Measured properties

## MgSiO3 (orthorhombic, isothermal, Hill average from single-crystal constants, 298 K)
Experimental results
bulk modulus: 107.12 GPa

## Au
Experimental results
bulk modulus: 171 GPa

## Si (isothermal, zero pressure)
Experimental results
bulk modulus: 97.8 GPa

## Te (298 K)
Experimental results
bulk modulus: 23 GPa

## LiTaO3 (constant E, Reuss value from measured single-crystal elastic constants, 298 K)
Experimental results
bulk modulus: 124.6 GPa

## MgSiO3 (perovskite, adiabatic)
Experimental results
bulk modulus: 246.4 GPa

## Fe (α, 300 K)
Experimental results
bulk modulus: 168 GPa

## BaF2 (Fm-3m, fluorite, adiabatic, from single-crystal constants, 298 K)
Experimental results
bulk modulus: 58.12 GPa

## Ag (approximate)
Experimental results
bulk modulus: 109 GPa

## SiO2 (α-quartz, isothermal, Voigt-Reuss-Hill average from single-crystal data)
Experimental results
bulk modulus: 37.4 GPa

## AlN (Fm-3m, rocksalt)
Experimental results
bulk modulus: 221 GPa

## CaF2 (Fm-3m, fluorite, isothermal)
Experimental results
bulk modulus: 81 GPa